Values from experiment

Task: give the experimental result for Nb0.8Ta0.2 (polycrystal, HV 10, sintered, rolled to 2.6 mm, annealed 1160 °C 30 min).
Answer: Vickers hardness 128 kgf/mm²

Task: give the experimental result for Mo0.9889Os0.0111 (300 K).
Answer: Vickers hardness 172 kgf/mm²

Q: What Vickers hardness has been measured for Ni (polycrystal, 10 um grain size)?
A: 140 kgf/mm².

Task: give the experimental result for Mo0.966W0.034 (300 K).
Answer: Vickers hardness 177 kgf/mm²

Q: What Vickers hardness has been measured for Si3N4 (ceramic)?
A: 1600 kgf/mm².

Task: give the experimental result for TiN (film, 200 gf load, indent measured optically, 9.5 um reactively sputtered coating).
Answer: Vickers hardness 2663 kgf/mm²

Task: give the experimental result for Tb (10 kg load).
Answer: Vickers hardness 46 kgf/mm²

Task: give the experimental result for K2SO4 ((110) face).
Answer: Vickers hardness 100 kgf/mm²

Q: What Vickers hardness has been measured for Ti0.545N0.455 (film, 2.7 um coating annealed at 700 C, compressive stress 0.40 GPa)?
A: 3100 kgf/mm².

Q: What Vickers hardness has been measured for Au0.481Ag0.349Pd0.170 (polycrystal, annealed, composition converted from wt%)?
A: 130 kgf/mm².

Task: give the experimental result for Os (polycrystal, arc-melted).
Answer: Vickers hardness 400 kgf/mm²

Q: What Vickers hardness has been measured for C (amorphous, vitreous (glassy) carbon, as carbonized, density 1.54 g/cm3 with closed nanopores, 298 K)?
A: 340 kgf/mm².

Q: What Vickers hardness has been measured for W (polycrystal, 300 g load, rolled and recrystallized)?
A: 384 kgf/mm².

Task: give the experimental result for NbN0.75.
Answer: Vickers hardness 1780 kgf/mm²

Task: give the experimental result for Cu (polycrystal, annealed).
Answer: Vickers hardness 45 kgf/mm²

Q: What Vickers hardness has been measured for CaWO4 (I41/a, scheelite, mean for natural mineral)?
A: 361 kgf/mm².